composition & method & formation enthalpy [kJ/mol] \\
\hline
Na9Pb4 (298 K) & experiment & -272 \\
AlP (F-43m, zincblende, 298 K) & experiment & -166.5 \\
AgO (298 K) & experiment & -11.42 \\
Na2Cr2O7 (298 K) & experiment & -1967 \\
ThN1.32 (292 K) & experiment & -431.3 \\
HgBr2 (298 K) & experiment & -169.45 \\
Sn (Fd-3m, gray, relative to white Sn, 298.15 K) & experiment & -2.09 \\
SbI3 (298 K) & experiment & -100 \\
CsClO4 (orthorhombic) & experiment & -443 \\
ZrO2 (baddeleyite, 298 K) & experiment & -1097.5 \\
As4O6 (cubic, 298 K) & experiment & -1313.9 \\
Hg2(NO3)2(H2O)2 & experiment & -868 \\